Measured properties

Mo2BC (orthorhombic, nominal composition, calorimetric) by measurement -> Debye temperature 529 K
Y2.7Ce0.3Fe5O12 (Fe at tetrahedral 24d site only) by measurement -> Debye temperature 444 K